[experimental] W (Voigt average of single-crystal constants): shear modulus = 160 GPa